YB4
Bandgap: 0 eV

SrY2S4
Bandgap: 3.1 eV

MgY6Si2S14
Bandgap: 2.26 eV

Y6Ge2.5S14
Bandgap: 1.71 eV